Reported measurements

compound & method & core-level binding energy [eV] \\
\hline
Tl2CaBa2Cu2O8 (ceramic, 2p1/2, C1s at 285.0 eV, sample about 80% this phase, for Cu) & experiment & 952.7 \\
Mo2Cl10 (Mo 3d5/2, for Mo) & experiment & 231.2 \\
Ca2Mg5Si8O22(OH)2 (tremolite, 2p3/2, for Ca) & experiment & 347.5 \\
NH4NO3 (solid, N 1s, lower of two peaks (ammonium N), referenced to Pt 4f7/2 = 71.1 eV, for N) & experiment & 400.9 \\
Ni (2p1/2, for Ni) & experiment & 870.5 \\
AlN (film, Al 2p, nitride component in oxidised AlN film, for Al) & experiment & 74.7 \\
TiO2 (2p3/2, standard TiO2 sample, for Ti) & experiment & 458.7 \\
Bi2WO6 (powder, orthorhombic, 4f7/2, calcined powder containing biomass carbon, for W) & experiment & 34.93 \\